Values from experiment

According to lab measurements, Al6Si2O13 (powder, mullite, 298 K) has a unit cell of a = 7.546 Å, b = 7.69 Å, c = 2.884 Å.
In the laboratory, Na2(SO4)(H2O)10 (mirabilite) shows a unit cell of a = 11.512 Å, b = 10.37 Å, c = 12.847 Å.
According to lab measurements, CaZn2(PO4)2(H2O)2 (scholzite) has a unit cell of a = 17.14 Å, b = 22.19 Å, c = 6.61 Å.
In the laboratory, SiO2 (P43212, tetragonal) shows a unit cell of a = 4.971 Å, c = 6.918 Å.